formula, source, unit cell
"Al1.7Cr0.3O3 (R-3c, D5_1)", measured, "a = 4.78 Å, c = 13.08 Å"
"Al2O3 (ceramic, reference value for X-ray stress analysis)", measured, "a = 4.76 Å, c = 13 Å"
"Ba8.01Ga15.89Zn0.006Sn30.10 (I-43m, type-VIII clathrate, 300 K)", measured, a = 11.59 Å
CaAl2Si2O8 (dmisteinbergite (hexagonal)), measured, "a = 5.1 Å, c = 14.72 Å"
"Mg3Ag (ε, hexagonal, 8 atoms per cell, hexagonal cell not confirmed by later work)", measured, a = 4.94 Å
TmNiAl4 (YNiAl4 type), measured, "a = 4.04 Å, b = 15.04 Å, c = 6.63 Å"
TaNi3 (orthorhombic), measured, "a = 5.11 Å, b = 4.25 Å, c = 4.54 Å"
ZnAs2 (monoclinic), measured, a = 9.29 Å
"SiC (wurtzite, six-layer hexagonal cell, 300 K)", measured, a = 3.09 Å
"Cr2B (I4/mcm, CuAl2 type)", measured, "a = 5.18 Å, c = 4.32 Å"
Cu2Se (berzelianite), measured, a = 5.85 Å
KSnOPO4, measured, c = 10.74 Å